MgO (600 K) by measurement -> thermal conductivity 25 W/(m K)
AlN (ceramic, commercial sintered ceramic, likely with Y2O3 sintering aid) by measurement -> thermal conductivity 60 W/(m K)
Ta2Be17 (hexagonal, 1755 K) by measurement -> thermal conductivity 37.6 W/(m K)
BaSO4 (barite, crystal orientation unknown, 373 K) by measurement -> thermal conductivity 1.51 W/(m K)
Y3Ga5O12 (Ia-3d, garnet) by measurement -> thermal conductivity 9 W/(m K)
Pb (at STP) by measurement -> thermal conductivity 34.6 W/(m K)
Al2O3 (hexagonal) by measurement -> thermal conductivity 34 W/(m K)
BeO (1673 K) by measurement -> thermal conductivity 15.1 W/(m K)